Reported measurements

| formula | defect level below the conduction band [eV], measured |
|---|---|
| SmS (Fm-3m, NaCl type, donor, excess Sm2+ off regular sites, perhaps in S vacancies, semiconducting phase, heavily defective, for Sm) | 0.045 |
| SiC (P63mc, film, 4H, for Z1/2 centre (C vacancy related)) | 0.687 |
| Si (acceptor, (-/0), for vacancy-antimony pair) | 0.44 |
| GaP (second acceptor, substitutional, for Fe) | 0.26 |
| GaAs (simple donor, for Ge) | 0.006 |
| GaAs (film, epitaxial (VPE, LPE), Cr-doped, for Cr, 77 K) | 0.65 |
| SiC (P63mc, 4H, single acceptor (-/0), cubic site, Z2, approximate, for C vacancy) | 0.45 |
| GaAs (bent undoped n-type crystal, tentative assignment to dislocations, for partial dislocation) | 0.8 |
| GaAs (shallow donor, low concentration, for C) | 0.006 |
| SiC (4H, 3- charge state, semi-insulating, for silicon vacancy) | 1.15 |
| GaAs (EL2 electron trap, As on Ga site, for As antisite) | 0.82 |
| Si (double donor, Te+ (singly ionised), substitutional, for Te) | 0.4 |